{"formula": "Zn2InSe3Cl (cubic)", "source": "measured", "unit cell": "a = 5.688 Å"}
{"formula": "CsTb(SO4)2(H2O)4", "source": "measured", "unit cell": "a = 6.508 Å, b = 19.006 Å, c = 8.778 Å"}
{"formula": "ScAlO3 (hexagonal R)", "source": "measured", "unit cell": "a = 13.07 Å, c = 17.05 Å"}
{"formula": "GaPO4 (low-cristobalite)", "source": "measured", "unit cell": "a = 6.963 Å, b = 6.963 Å, c = 6.88 Å"}
{"formula": "KCaPO4 (hexagonal)", "source": "measured", "unit cell": "a = 10.62 Å, c = 5.85 Å"}
{"formula": "Sb2Se3 (300 K)", "source": "measured", "unit cell": "a = 11.68 Å"}
{"formula": "URu2Si2 (tetragonal)", "source": "measured", "unit cell": "a = 4.12 Å, c = 9.5 Å"}
{"formula": "URh2Ge2 (I4/mmm, polycrystal, ThCr2Si2 type)", "source": "measured", "unit cell": "a = 4.155 Å, c = 9.771 Å"}
{"formula": "LaSrAlO4", "source": "measured", "unit cell": "a = 3.77 Å"}
{"formula": "LiAlSi2O6 (low spodumene, monoclinic)", "source": "measured", "unit cell": "a = 9.52 Å, b = 8.32 Å, c = 5.25 Å"}
{"formula": "VS2 (octahedral, metal-rich sample)", "source": "measured", "unit cell": "a = 3.29 Å, c = 5.66 Å"}
{"formula": "Mn3Al2(SiO4)3 (spessartine)", "source": "measured", "unit cell": "a = 11.62 Å"}
{"formula": "Ca2Ce5(CO3)7F5 (B3S2 (3R))", "source": "measured", "unit cell": "a = 7.1 Å, c = 98.91 Å"}
{"formula": "CsCoF3 (P63/mmc, 6L hexagonal perovskite, metastable high-pressure form)", "source": "measured", "unit cell": "a = 6.09 Å, c = 14.67 Å"}
{"formula": "NiOOH (γ)", "source": "measured", "unit cell": "a = 2.828 Å, c = 20.569 Å"}
{"formula": "GdCu (Pm-3m, CsCl type)", "source": "measured", "unit cell": "a = 3.503 Å"}
{"formula": "Li2Ga2GeS6 (orthorhombic)", "source": "measured", "unit cell": "a = 11.943 Å"}
{"formula": "SiO2 (Fd-3m, β-cristobalite, 1073 K)", "source": "measured", "unit cell": "a = 7.146 Å"}
{"formula": "Na2Al2Si3O10(H2O)2 (natrolite, 471 K)", "source": "measured", "unit cell": "a = 18.43 Å, b = 18.71 Å"}
{"formula": "Pb5Sb8S17 (plagionite)", "source": "measured", "unit cell": "a = 13.47 Å"}
{"formula": "Ni11As8 (P41212, maucherite (tetragonal), 298 K)", "source": "measured", "unit cell": "a = 6.87 Å, c = 21.81 Å"}
{"formula": "Co (Im-3m, film, bcc, metastable, epitaxial on GaAs (110), about 200 layers)", "source": "measured", "unit cell": "a = 2.82 Å"}
{"formula": "Na2SO3 (hexagonal)", "source": "measured", "unit cell": "a = 5.451 Å, c = 6.152 Å"}
{"formula": "(NH4)2SbBr6 (Fm-3m, K2PtCl6 type)", "source": "measured", "unit cell": "a = 10.67 Å"}